As measured, Th is found to have a work function of 3.5 eV. As measured, Ge ((111) face, cleaved, then heated at 350 C) is found to have a work function of 4.61 eV. Ba was studied experimentally, and its work function equals 2.7 eV. As measured, YB6 is found to have a work function of 2.22 eV. As measured, La2O3 (apparent, from Richardson plot) is found to have a work function of 2.5 eV. As measured, Mg (polycrystal, average over exposed faces, mean of several experiments) is found to have a work function of 3.6 eV. As measured, Mo ((111) face) is found to have a work function of 4.37 eV. W ((321) face, 78 K) was studied experimentally, and its work function equals 4.5 eV.